Experimental results

SiC (P63mc, film, 4H, n-type epilayer, N donors 4e16 cm-3, Hall, 292 K) by measurement -> electron mobility 724 cm²/(V s)